Values from experiment

Ge (approximate, infrared transmission region) | lab-measured | refractive index 4